Reported measurements

Q: What melting point has been measured for Sb (R-3m, α-As type)?
A: 903.78 K.

Q: What melting point has been measured for H2 (solid)?
A: 14.155 K.

Task: give the experimental result for Sb (trigonal).
Answer: melting point 903.78 K

Q: What melting point has been measured for LiBr (cubic)?
A: 825 K.

Q: What melting point has been measured for SiO2 (high-temperature form)?
A: 1996 K.

Q: What melting point has been measured for ReO2F3?
A: 363.15 K.

Task: give the experimental result for PI3.
Answer: melting point 334 K

Q: What melting point has been measured for PuC (incongruent)?
A: 1875 K.

Q: What melting point has been measured for ZrC0.81?
A: 3693 K.

Task: give the experimental result for Al.
Answer: melting point 939 K

Q: What melting point has been measured for Rh?
A: 2250 K.

Task: give the experimental result for Li2B4O7.
Answer: melting point 1188 K

Q: What melting point has been measured for N2H5NO3 (solid)?
A: 344 K.

Q: What melting point has been measured for Cu (ITS-90 freezing point at 1 atm)?
A: 1357.8 K.

Task: give the experimental result for GaP (F-43m, zincblende).
Answer: melting point 1749 K

Q: What melting point has been measured for BaS?
A: 2502 K.

Task: give the experimental result for V.
Answer: melting point 2190 K

Q: What melting point has been measured for Cu (ITS-90 fixed point)?
A: 1357.8 K.

Task: give the experimental result for Ga (I).
Answer: melting point 303.01 K

Q: What melting point has been measured for YbBr3?
A: 1227 K.

Q: What melting point has been measured for Y(NO3)3(H2O)4 (congruent)?
A: 349 K.

Task: give the experimental result for N2F2 (trans isomer).
Answer: melting point 101 K

Task: give the experimental result for Ca3Al2O6 (incongruent).
Answer: melting point 1814 K

Task: give the experimental result for CsSb.
Answer: melting point 856 K